Laboratory data

H2O (ice III, to ice V, at triple point with liquid, 255.65 K) by measurement -> transition pressure 0.35 GPa
HfO2 (to PbCl2 type, coordination 9) by measurement -> transition pressure 30 GPa